{"formula": "Ce4Pt9Al13 (Pmmn)", "source": "lab-measured", "Curie-Weiss temperature [K]": 41.6}
{"formula": "Zr40Cu57Fe3 (amorphous, melt-quenched foil, host susceptibility subtracted)", "source": "lab-measured", "Curie-Weiss temperature [K]": -3.5}
{"formula": "Co3V2O8 (Cmce, kagomé staircase)", "source": "lab-measured", "Curie-Weiss temperature [K]": 14}
{"formula": "Sc7Cl10", "source": "lab-measured", "Curie-Weiss temperature [K]": 1.4}
{"formula": "MnCr2S4 (Fd-3m, spinel)", "source": "lab-measured", "Curie-Weiss temperature [K]": -10}
{"formula": "TbZnSi (P6/mmm, AlB2 type)", "source": "lab-measured", "Curie-Weiss temperature [K]": 40}
{"formula": "Co0.2Zn1.8SnO4 (Fd-3m, spinel, fit 150-873 K)", "source": "lab-measured", "Curie-Weiss temperature [K]": 0}
{"formula": "CuCl2(H2O)2", "source": "lab-measured", "Curie-Weiss temperature [K]": -5}
{"formula": "GdCo2Si2 (I4/mmm)", "source": "lab-measured", "Curie-Weiss temperature [K]": -40}
{"formula": "Sr6.1Ca3.3Bi0.1Y0.3Cu16.4O29 (Curie-Weiss term of unpaired chain Cu spins, fitted with constant and dimer terms, along a)", "source": "lab-measured", "Curie-Weiss temperature [K]": -3.5}
{"formula": "CrBr3", "source": "lab-measured", "Curie-Weiss temperature [K]": 51}
{"formula": "CoO (face-centred cubic)", "source": "lab-measured", "Curie-Weiss temperature [K]": -330}
{"formula": "HoB2 (P6/mmm, polycrystal, AlB2 type)", "source": "lab-measured", "Curie-Weiss temperature [K]": 25}
{"formula": "ErCo2Si2", "source": "lab-measured", "Curie-Weiss temperature [K]": -9}
{"formula": "CoMn2O4", "source": "lab-measured", "Curie-Weiss temperature [K]": -730}
{"formula": "Mn0.05Zn0.95F2 (P42/mnm, rutile, Curie-Weiss fit 76-295 K)", "source": "lab-measured", "Curie-Weiss temperature [K]": -5.5}
{"formula": "HoAu3 (Pmmn, polycrystal, TiCu3 type, Curie-Weiss fit 200-300 K)", "source": "lab-measured", "Curie-Weiss temperature [K]": 10.8}
{"formula": "NH4FeF4 (powder, Curie-Weiss fit above 400 K)", "source": "lab-measured", "Curie-Weiss temperature [K]": -390}
{"formula": "DyNi2P2", "source": "lab-measured", "Curie-Weiss temperature [K]": 5}
{"formula": "V2O3 (metallic state, above 550 K, Curie-Weiss fit with constant term, along c)", "source": "lab-measured", "Curie-Weiss temperature [K]": -740}
{"formula": "GdSb (Fm-3m, NaCl type)", "source": "lab-measured", "Curie-Weiss temperature [K]": -42}
{"formula": "Sc7I12C (moment on metal cluster)", "source": "lab-measured", "Curie-Weiss temperature [K]": -36}
{"formula": "(Ni0.98Fe0.02)79P13B8 (amorphous, from high-temperature susceptibility, corrected for Ni79P13B8 matrix)", "source": "lab-measured", "Curie-Weiss temperature [K]": 45}
{"formula": "Fe0.10TaSe2 (2H, along c)", "source": "lab-measured", "Curie-Weiss temperature [K]": 2.3}
{"formula": "Ce", "source": "lab-measured", "Curie-Weiss temperature [K]": -38}
{"formula": "MnWO4 (high-temperature Curie-Weiss fit with temperature-independent term)", "source": "lab-measured", "Curie-Weiss temperature [K]": -72.59}
{"formula": "La0.8Mg0.2MnO3 (fit to high-temperature paramagnetic data)", "source": "lab-measured", "Curie-Weiss temperature [K]": 150}
{"formula": "Pr3Ga3Ge2BeO14 (P321, langasite, Curie-Weiss fit, high-temperature region)", "source": "lab-measured", "Curie-Weiss temperature [K]": -40}
{"formula": "Gd2IC", "source": "lab-measured", "Curie-Weiss temperature [K]": 206}
{"formula": "Er0.7Pr0.3 (polycrystal)", "source": "lab-measured", "Curie-Weiss temperature [K]": 29.6}
{"formula": "EuO (Fm-3m, rocksalt)", "source": "lab-measured", "Curie-Weiss temperature [K]": 79}
{"formula": "MnNb2O6 (Pbcn, orthorhombic)", "source": "lab-measured", "Curie-Weiss temperature [K]": -18}